composition & method & formation enthalpy [kJ/mol] \\
\hline
Ca2Mg5Si8O22(OH)2 (C2/m, tremolite, 298 K) & experiment & -12300 \\
PbF2 (β, 298.15 K) & experiment & -676 \\